According to lab measurements, SiO2 (amorphous, film, chemical vapour deposited, at 1 MHz) has a static permittivity of 3.5. According to lab measurements, Zn1.8Ti0.267Zr0.533Fe0.4O4 (β) has a static permittivity of 33. According to lab measurements, KTaO3 (Pm-3m, cubic perovskite, 298 K) has a static permittivity of 242. According to lab measurements, LiH (lithium-6 isotope, 298 K) has a static permittivity of 13. In the laboratory, Bi3.15Nd0.85Ti3O12 (film, at 500 kHz, highly c-axis oriented) shows a static permittivity of 177. According to lab measurements, Al2O3 (R-3c, sapphire, along c) has a static permittivity of 12. In the laboratory, CuInSe2 shows a static permittivity of 14. According to lab measurements, Ba0.5La0.5Mg0.25Ti0.75O3 (ceramic, at microwave frequency) has a static permittivity of 61. In the laboratory, ((Pb0.94Sr0.06)(Zr0.57Ti0.43)O3)0.9(Pb(Mn0.3333Nb0.6667)O3)0.1 (ceramic) shows a static permittivity of 501. In the laboratory, CdTe (F-43m, zincblende, 300 K) shows a static permittivity of 10. According to lab measurements, Si3N4 (amorphous, film, RF vapor phase deposited) has a static permittivity of 6. According to lab measurements, Hg2Cl2 has a static permittivity of 9.4. In the laboratory, Al2O3 (film, at 1 MHz, RF sputtered, Al2.1O3 with about 5% Ar) shows a static permittivity of 10. In the laboratory, Sr4Ta2O9 (ceramic, microwave frequency) shows a static permittivity of 38. According to lab measurements, RbBr (Fm-3m, NaCl structure, 500 Hz to 20 MHz, 300 K) has a static permittivity of 4.9. In the laboratory, BaTiO3 (AC field extrapolated to 0 kV/cm, 93 K) shows a static permittivity of 250.